Values from experiment

Q: What unit cell has been measured for CsCl (Fm-3m, NaCl structure, high-temperature phase, 758 K)?
A: a = 7.079 Å.

Q: What unit cell has been measured for ZnS (P63mc, wurtzite)?
A: a = 3.821 Å, c = 6.257 Å.

Task: give the experimental result for Na2Si2O5 (β).
Answer: unit cell a = 12.329 Å, b = 4.848 Å, c = 8.133 Å

Task: give the experimental result for MoF5.
Answer: unit cell a = 9.61 Å, b = 14.22 Å, c = 5.16 Å

Q: What unit cell has been measured for Al4Ta3O13(OH) (simpsonite)?
A: a = 7.38 Å, c = 4.51 Å.

Task: give the experimental result for CsFeF4 (P4/nmm, β, tetragonal, 298 K).
Answer: unit cell a = 7.794 Å, c = 6.553 Å

Task: give the experimental result for Mn (α, body-centered cubic).
Answer: unit cell a = 8.912 Å

Task: give the experimental result for SiO2 (Fd-3m, β-cristobalite, 678 K).
Answer: unit cell a = 7.138 Å